Reported measurements

Measurements on Cd (mean over 0-100 C, 273 to 373 K) yield a heat capacity of 26 J/(mol K). By experiment, one obtains for Al2O3 (sapphire) a heat capacity of 75 J/(mol K). By experiment, one obtains for PbCl2 (298 K) a heat capacity of 73 J/(mol K). By experiment, one obtains for CdIn2S4 (300 K) a heat capacity of 167 J/(mol K). Measurements on Ca (mean over 0 to 100 C, 273 to 373 K) yield a heat capacity of 26 J/(mol K). By experiment, one obtains for C (graphite, pyrolytic, 300 K) a heat capacity of 8.5 J/(mol K). Measurements on Y2O3 (298 K) yield a heat capacity of 102 J/(mol K). Measurements on Pu (298 K) yield a heat capacity of 34 J/(mol K). By experiment, one obtains for Cr (293 K) a heat capacity of 25 J/(mol K). Measurements on YAl3(BO3)4 (R32, 298 K) yield a heat capacity of 274 J/(mol K). By experiment, one obtains for KI (from polynomial fit to data, 298.15 K) a heat capacity of 52 J/(mol K). Measurements on Si3N4 (ceramic, engineering ceramic, density 3275 kg/m3, 298 K) yield a heat capacity of 110 J/(mol K). By experiment, one obtains for W (298 K) a heat capacity of 24 J/(mol K). By experiment, one obtains for CsAl(SO4)2(H2O)12 (298 K) a heat capacity of 615 J/(mol K). Measurements on Ge (diamond, 298 K) yield a heat capacity of 22 J/(mol K). Measurements on V2O3 (298 K) yield a heat capacity of 103 J/(mol K). By experiment, one obtains for Fe (293 K) a heat capacity of 26 J/(mol K). By experiment, one obtains for Mn3O4 (295.3 K) a heat capacity of 140 J/(mol K). Measurements on Ti (273 K) yield a heat capacity of 24 J/(mol K). By experiment, one obtains for Au (Fm-3m, fcc (A1), 298 K) a heat capacity of 25 J/(mol K). By experiment, one obtains for K2SO4 (298 K) a heat capacity of 131 J/(mol K). Measurements on CaCO3 (Pnma, aragonite, 298.15 K) yield a heat capacity of 81 J/(mol K). Measurements on TiO2 (I41/amd, anatase, corrected for H2O content, 298.16 K) yield a heat capacity of 55 J/(mol K). By experiment, one obtains for KCl (fcc, 298 K) a heat capacity of 51 J/(mol K).